Laboratory data

Fe3C (Pnma, cementite, 298 K) by measurement -> heat capacity 105.9 J/(mol K)
LiCl (272.31 K) by measurement -> heat capacity 47.12 J/(mol K)
Sn (white, 298.15 K) by measurement -> heat capacity 26.36 J/(mol K)
Ti2O3 (R-3c, corundum structure, 300 K) by measurement -> heat capacity 97.4 J/(mol K)
ThC (Fm-3m, rock-salt, 298 K) by measurement -> heat capacity 44 J/(mol K)
Th by measurement -> heat capacity 28.5 J/(mol K)
GaAs (F-43m, zincblende, 300 K) by measurement -> heat capacity 46 J/(mol K)
Nb (average over 0-100 °C, 273 to 373 K) by measurement -> heat capacity 24.9 J/(mol K)
Mo (drawn, 294 K) by measurement -> heat capacity 24.9 J/(mol K)
Be (polycrystal, extruded structural-grade beryllium) by measurement -> heat capacity 16.76 J/(mol K)
As (301 K) by measurement -> heat capacity 24.2 J/(mol K)
B4C (293 K) by measurement -> heat capacity 47 J/(mol K)
Nd2(SO4)3 (298.15 K) by measurement -> heat capacity 272.6 J/(mol K)
NaCl by measurement -> heat capacity 49.6 J/(mol K)
CaCl2 by measurement -> heat capacity 74.4 J/(mol K)
NaBO2 (298.15 K) by measurement -> heat capacity 65.96 J/(mol K)